TiC (ceramic, commercial material, 293 K) was studied experimentally, and its linear thermal expansion coefficient equals 7.2 10⁻⁶/K.